Reported measurements

formula	refractive index (measured)
KAlSiO4 (at 589 nm, kalsilite)	1.541
GaAs (infrared, high-frequency limit n_infinity, 300 K)	3.299
CsHo(SO4)2(H2O)4 (P21/c, at 435 nm, least principal value)	1.542
PbMoO4 (at 1083 nm, in the basal plane, 292.65 K)	2.3018
BaB2O4 (at 1064 nm, β, along c)	1.5426
H2Ca5(AsO4)4(H2O)5 (at 589 nm, greatest principal value)	1.615
S (at 589 nm, orthorhombic, middle principal value)	2.0377
PbTiO3 (at 1152 nm, in the basal plane, 298 K)	2.5637
LiAlSiO4 (at 589 nm, α-eucryptite, native mineral, in the basal plane)	1.572
SiO2 (at 588.997 nm, quartz, absolute index (relative to vacuum), along c, 1038 K)	1.5431
Na3AlF6 (at 589 nm, cryolite, approximate, mean index)	1.34
SrCl2(H2O)6 (at 589 nm, anisotropic crystal)	1.5364
Cu(OH)IO3 (at 589 nm, middle principal value)	2.046
PbSO4 (at 656 nm, anglesite, greatest principal value, 293 K)	1.8863
K6Nd4(SO4)9(H2O)8 (at 589 nm, least principal value)	1.54
Ni (at 750 nm)	2.19
CdGeAs2 (I-42d, at 10600 nm, chalcopyrite, along c)	3.59
BaFe2Al2(PO4)3(OH)3 (P-1, at 589 nm, kulanite, least principal value)	1.703
(Mg0.74Fe0.26)2SiO4 (Fd-3m, spinel, natural grains in meteorite)	1.768
LiNbO3 (in the basal plane)	2.232
Si3N4 (amorphous, photonic waveguide material)	2
ZnS (film, approximate, at midpoint of transparency range)	2.3
K2Cr2O7 (at 589 nm, α, least principal value)	1.7202
InP (at 317.9 nm, 245 K)	3.0062
SiO2 (quartz, visible light, average over directions)	1.55
Mn(OH)2 (at 589 nm, pyrochroite, along c)	1.68
Y2O3 (at 589 nm, B)	1.97
NaAlSi3O8 (albite)	1.54
RbTiOAsO4 (at 587.56 nm, greatest principal value, 293 K)	1.9279
Mg2CaCl6(H2O)12 (R-3, at 589 nm, tachyhydrite, in the basal plane)	1.52
SiO2 (film, at 550 nm, reactive low-voltage ion plated, unheated substrate)	1.485
SiO2 (amorphous, at 546.07 nm, fused silica, 1101 K)	1.47